Task: give the experimental result for Ca2Mn2(OH)4B4O7(OH)2 (Pbam, at 589 nm, roweite, least principal value).
Answer: refractive index 1.648

Q: What refractive index has been measured for Al2O3 (sapphire, doped with about 0.1 wt% Ti3+)?
A: 1.76.

Q: What refractive index has been measured for CdHg(SCN)4 (at 589.3 nm, along c, 293 K)?
A: 1.7583.

Q: What refractive index has been measured for Y2SiO5 (monoclinic C2/c, along b)?
A: 1.785.

Q: What refractive index has been measured for Pb4Cu(SO4)2(OH)6 (at 589 nm, chenite, least principal value)?
A: 1.871.

Q: What refractive index has been measured for As2S3 (amorphous, at 8000 nm)?
A: 2.3937.

Q: What refractive index has been measured for CdS (at 589 nm, uniaxial, along c)?
A: 2.519.

Task: give the experimental result for Na2C2O6 (least principal value).
Answer: refractive index 1.41

Task: give the experimental result for NH2SO3H (Pbca, at 546.1 nm, least principal value).
Answer: refractive index 1.553

Task: give the experimental result for Ni(ClO4)2(H2O)6 (white light, along c).
Answer: refractive index 1.498

Task: give the experimental result for BiAsO4 (at 589 nm, rooseveltite, monazite type, least principal value).
Answer: refractive index 2.14

Q: What refractive index has been measured for Ca4Be3AlSi9O25(OH)3 (at 589 nm, bavenite, natural, Be-rich Al-poor end, least principal value)?
A: 1.5845.

Q: What refractive index has been measured for CdSe (in the basal plane)?
A: 2.45.

Q: What refractive index has been measured for Mg3B2O6 (at 589 nm, kotoite, least principal value)?
A: 1.652.

Q: What refractive index has been measured for MgAl2O4 (Fd-3m, at 589 nm, spinel)?
A: 1.723.

Q: What refractive index has been measured for PbCO3 (Pnma, at 589 nm, cerussite, least principal value, 298 K)?
A: 1.804.

Q: What refractive index has been measured for Ag (at 1000 nm)?
A: 0.04.

Task: give the experimental result for CuAl6(PO4)4(OH)8(H2O)4 (P-1, at 589 nm, turquoise, greatest principal value).
Answer: refractive index 1.65

Task: give the experimental result for Na3AsS4(H2O)8 (at 589 nm, middle principal value).
Answer: refractive index 1.6802

Q: What refractive index has been measured for ZrSiO4 (zircon, rounded to one decimal, opacifier crystals in glaze)?
A: 2.

Q: What refractive index has been measured for CaSO4(H2O)0.5 (at 589 nm, β-hemihydrate, least principal value)?
A: 1.55.

Task: give the experimental result for CsGd(SO4)2(H2O)4 (P21/c, at 665 nm, greatest principal value).
Answer: refractive index 1.554

Task: give the experimental result for CaCu(VO4)(OH) (at 589 nm, calciovolborthite).
Answer: refractive index 2.05

Task: give the experimental result for HgS (at 750 nm, rhombohedral, in the basal plane).
Answer: refractive index 2.777

Q: What refractive index has been measured for AgCl (at 589.3 nm)?
A: 2.0664.

Task: give the experimental result for Cs2Ce(SO4)3(H2O) (P21/c, monoclinic, least principal value).
Answer: refractive index 1.59

Q: What refractive index has been measured for CaCO3 (R-3c, at 589.3 nm, calcite, in the basal plane, 298 K)?
A: 1.6585.

Task: give the experimental result for Ca2Mn(AsO4)2(H2O)2 (at 589 nm, parabrandtite, least principal value).
Answer: refractive index 1.701

Q: What refractive index has been measured for TiO2 (I41/amd, at 708 nm, anatase, in the basal plane, 298 K)?
A: 2.5039.

Q: What refractive index has been measured for K6Al4Si8O25(H2O) (P21, at 589 nm, lithosite, least principal value)?
A: 1.51.

Task: give the experimental result for Mg(NO3)2(H2O)6 (at 589 nm, nitromagnesite, middle principal value).
Answer: refractive index 1.506

Q: What refractive index has been measured for Ca2Al2FeSi3O12(OH) (P21/m, at 589 nm, epidote, least principal value)?
A: 1.74.